GaP (F-43m, zincblende, intrinsic, 77 K) | experimental | electron mobility 2100 cm²/(V s)
InP (1.2e+16 carriers per cm³, undoped n-type, compounded in SiO2 crucible, Hall, 77 K) | experimental | electron mobility 11300 cm²/(V s)
Ba0.03Sr0.97TiO3 (from Jonker-type combined analysis, 1273 K) | experimental | electron mobility 0.23 cm²/(V s)
Si (lightly doped, drift) | experimental | electron mobility 1500 cm²/(V s)
In0.507Ga0.493P (film, epitaxial on GaAs, slightly mismatched, Hall, 80 K) | experimental | electron mobility 13360 cm²/(V s)
GaAs (film, 5.1e+17 carriers per cm³, n-type, Si-doped epitaxial layer, 77 K) | experimental | electron mobility 2680 cm²/(V s)
AlAs (F-43m, zincblende, 300 K) | experimental | electron mobility 280 cm²/(V s)
GaAs (film, n-type LPE layer, peak value, carriers below about 1e15 cm-3, Hall, 77 K) | experimental | electron mobility 100000 cm²/(V s)